## BeO
Experimental results
melting point: 2820 K

## K2Cr2O7
Experimental results
melting point: 671 K